Reported measurements

formula	activation energy of diffusion (experimental) [kJ/mol]
TiO2 (P42/mnm, powder, rutile, annealed in dry O2, extrinsic (100-200 ppm Al2O3), for O, 983 to 1573 K)	251
Fe (ferrite (α, bcc), for C)	78